Values from experiment

MgO (ceramic, typical technical grade) by measurement -> thermal conductivity 62 W/(m K)
SiO2 (amorphous, film, evaporated, 2180 nm thick, 2040 kg/m3, 300 K) by measurement -> thermal conductivity 0.72 W/(m K)
C (Fd-3m, diamond, type Ia, about 2000 ppm N) by measurement -> thermal conductivity 900 W/(m K)
AlN (film, cross-plane, 167 nm layer in multilayer on Si, reduced by size effect, 300 K) by measurement -> thermal conductivity 130 W/(m K)
Al2O3 (ceramic, 99.9% pure, sintered, 373 K) by measurement -> thermal conductivity 23 W/(m K)
(La1.05S1.05)1.14NbS2 (misfit layered, lattice part, textured sample, in-plane, in the basal plane, 950 K) by measurement -> thermal conductivity 0.9 W/(m K)
Y (total, at twice the Debye temperature) by measurement -> thermal conductivity 16 W/(m K)
Fe (polycrystal, Armco iron, commercial purity, 90 K) by measurement -> thermal conductivity 94 W/(m K)